Values from experiment

Y2O3 (ceramic, sintered, at 0.3-10 GHz) by measurement -> static permittivity 11
SiC (at high frequency) by measurement -> static permittivity 10
Na0.91Bi0.09Nb0.91Zn0.045Ti0.045O3 (ceramic) by measurement -> static permittivity 1800
Al(OH)3 (powder, gibbsite, commercial filler grade) by measurement -> static permittivity 7